By experiment, one obtains for La (polycrystal, γ, for Ce, 1139 to 1170 K) an activation energy of diffusion of 25 kcal/mol.
By experiment, one obtains for Cu (for Au, 1023 to 1273 K) an activation energy of diffusion of 44.9 kcal/mol.
By experiment, one obtains for Fe (Im-3m, δ, fully dense, for P, 1643 to 1673 K) an activation energy of diffusion of 55 kcal/mol.
By experiment, one obtains for MgO (for Mg, 1273 to 2673 K) an activation energy of diffusion of 63.5 kcal/mol.
Measurements on Cd (for Pb, along c, 513 to 571 K) yield an activation energy of diffusion of 16.46 kcal/mol.
By experiment, one obtains for Zr (polycrystal, β, first of two listed Arrhenius terms, for Ce, 1153 to 1873 K) an activation energy of diffusion of 41.4 kcal/mol.
Measurements on Zn0.995Cu0.005 (for Zn, in the basal plane) yield an activation energy of diffusion of 26 kcal/mol.
By experiment, one obtains for KMg3AlSi3O10(OH)2 (phlogopite, for Ar) an activation energy of diffusion of 67 kcal/mol.